Reported measurements

Experiments find that GaSb (along [100], 293 K) has a transverse speed of sound of 2.77 km/s. Experiment gives ZrSiO4 (zircon, metamict, metamict (radiation-damaged), Hill average from single-crystal elastic constants, 298 K) a transverse speed of sound of 4.479 km/s. Experiment gives Cr (quasi-isotropic, 298 K) a transverse speed of sound of 3.992 km/s. Experiment gives C (cubic, 0 K) a transverse speed of sound of 12.304 km/s. Experiments find that MgSiO3 (perovskite, isotropic average, 298 K) has a transverse speed of sound of 6.69 km/s. Experiment gives GaN (P63mc, wurtzite, derived from elastic constants, along [001]) a transverse speed of sound of 4.13 km/s. Experiments find that SiO2 (α-quartz, adiabatic, Hill average from single-crystal elastic constants, 298 K) has a transverse speed of sound of 4.095 km/s. Experiments find that Al2O3 (R-3c, corundum, isotropic average from elastic moduli, 298 K) has a transverse speed of sound of 6.37 km/s. Experiments find that NaCl (Fm-3m, rock salt, Hill average of measured single-crystal constants, 300 K) has a transverse speed of sound of 2.612 km/s. Experiment gives Al1.7Cr0.3O3 (R-3c, polycrystal, α-corundum structure) a transverse speed of sound of 6.06 km/s. Experiments find that Cs2S2O6 (hexagonal, Hill average of single-crystal constants, 293 K) has a transverse speed of sound of 1.479 km/s. Experiment gives Zr0.92Y0.16O2.08 (Fm-3m, fluorite, Hill average of single-crystal elastic constants, 298 K) a transverse speed of sound of 3.75 km/s. Experiments find that CaCO3 (R-3c, calcite, Hill average from measured single-crystal stiffnesses, 298 K) has a transverse speed of sound of 3.421 km/s. Experiment gives SiO2 (quartz) a transverse speed of sound of 4.15 km/s. Experiment gives Mg0.4Fe1.6SiO4 (Pnma, polycrystal, olivine structure, bulk density 4.17 g/cm3) a transverse speed of sound of 3.66 km/s. Experiments find that Y (hexagonal, along c, 293 K) has a transverse speed of sound of 2.33 km/s. Experiments find that Cu (isotropic solid, 293 K) has a transverse speed of sound of 2.26 km/s. Experiments find that Ce has a transverse speed of sound of 1.3 km/s. Experiments find that Al (polycrystal, 293 K) has a transverse speed of sound of 3.08 km/s. Experiment gives CaF2 (fluorite, isotropic polycrystal average) a transverse speed of sound of 3.62 km/s. Experiments find that GeO2 (P42/mnm, polycrystal, rutile) has a transverse speed of sound of 4.85 km/s. Experiment gives CdTe (low temperature, along [110]) a transverse speed of sound of 1.87 km/s. Experiment gives CaO (Fm-3m, rock salt, Hill average of single-crystal constants, 273 K) a transverse speed of sound of 4.739 km/s. Experiment gives KAl2(AlSi3O10)(OH)2 (muscovite) a transverse speed of sound of 3.35 km/s. Experiments find that Au has a transverse speed of sound of 1.194 km/s. Experiments find that Mg1.8Fe0.2SiO4 (olivine, isotropic average, from elastic constants, 600 K) has a transverse speed of sound of 4.72 km/s. Experiment gives CdS (along 39.7° rotated Y) a transverse speed of sound of 2.1 km/s. Experiments find that PbS (galena) has a transverse speed of sound of 2.08 km/s. Experiments find that Mg1.86Fe0.14SiO4 (olivine, displacement along [010], along [001]) has a transverse speed of sound of 4.418 km/s. Experiments find that LiNbO3 has a transverse speed of sound of 3.57 km/s. Experiments find that Fe2GeO4 (Fd-3m, polycrystal, spinel, sample density 5.46 g/cm3) has a transverse speed of sound of 3.63 km/s. Experiment gives KMg3AlSi3O10(OH)2 (phlogopite, displacement along [010]; density 2.82 g/cm3, along [100]) a transverse speed of sound of 5.05 km/s.